Reported measurements

By experiment, one obtains for Rb2NaTmCl6 (tetragonal elpasolite) a unit cell of a = 10.539 Å, c = 10.599 Å.
Measurements on Cr3C2 (D5_10 (Cr3C2 type)) yield a unit cell of a = 11.46 Å, b = 5.52 Å, c = 2.85 Å.
Measurements on CrS (NiAs type) yield a unit cell of a = 3.455 Å, c = 5.766 Å.
Measurements on NaBrO3 (gamma-irradiated to 19.94 Mrad) yield a unit cell of a = 6.711 Å.
Measurements on MgGeP2 (F-43m, sphalerite, 298 K) yield a unit cell of a = 5.652 Å.
Measurements on AlTaO4 (alumotantite) yield a unit cell of a = 4.473 Å, b = 11.308 Å, c = 4.775 Å.
Measurements on VO1.24 (Fm-3m, NaCl type) yield a unit cell of a = 4.138 Å.
By experiment, one obtains for GaN (P63mc, film, wurtzite, anisotropically strained a-plane film, in-plane c, grown at 1145 C) a unit cell of c = 5.174 Å.
Measurements on LuSe2 (P4/nmm, Cu2Sb type) yield a unit cell of a = 3.936 Å, c = 8.147 Å.
Measurements on AlN (F-43m, powder, zincblende (B3)) yield a unit cell of a = 4.365 Å.
By experiment, one obtains for Ni0.64Ga0.36 (P63/mmc, γ, filled NiAs type, high-temperature phase) a unit cell of a = 4 Å, c = 4.98 Å.
By experiment, one obtains for Tl2Ba2CuO6 (tetragonal Tl-2201) a unit cell of a = 3.86 Å, c = 23.22 Å.